Values from experiment

AlPO4 (low cristobalite, orthorhombic, mean below transition to cubic phase, along a) | experimental | linear thermal expansion coefficient 27 10⁻⁶/K
Al (99.99% purity, 293 to 573 K) | experimental | linear thermal expansion coefficient 25 10⁻⁶/K
Al2O3 (ceramic, 99.9 wt% pure, 298 to 1073 K) | experimental | linear thermal expansion coefficient 7.8 10⁻⁶/K
Ca0.5Zr2(PO4)3 (powder, NZP type, along c, 298 to 1273 K) | experimental | linear thermal expansion coefficient 7.7 10⁻⁶/K
LaCu3Fe3.25Mn0.75O12 (A-site ordered perovskite, mean over negative-expansion range near room temperature) | experimental | linear thermal expansion coefficient -22 10⁻⁶/K
SnO2 (P42/mnm, cassiterite, along c, 298 to 673 K) | experimental | linear thermal expansion coefficient 5.6 10⁻⁶/K
Al2O3 (approximate value, 298 K) | experimental | linear thermal expansion coefficient 6 10⁻⁶/K
WSi2 | experimental | linear thermal expansion coefficient 9 10⁻⁶/K